[measured] KCl (at 1768 nm, 288 to 291 K): refractive index = 1.4759
[measured] HgCl2 (at 589 nm, least principal value, 298 K): refractive index = 1.725
[measured] HgS (α (cinnabar, hexagonal)): refractive index = 2.8
[measured] Ta2O5 (film, at 546 nm): refractive index = 2.3
[measured] BaTiO3 (at 550 nm, tetragonal, along c): refractive index = 2.399
[measured] Ba2NaNb5O15 (at 633 nm, mm2, least principal value): refractive index = 2.221
[measured] Mg3.5Al9Si1.5O20 (P21/c, at 589 nm, sapphirine, least principal value): refractive index = 1.716
[measured] Ni (at 633 nm): refractive index = 1.9707
[measured] SrTiO3 (perovskite): refractive index = 2.38
[measured] Mn3CaNaHSi5O15 (at 589 nm, marsturite, middle principal value): refractive index = 1.691
[measured] BaTi0.96Fe0.04O3 (film, at 532 nm): refractive index = 2.17
[measured] Na2SiO3 (amorphous, at 589 nm): refractive index = 1.517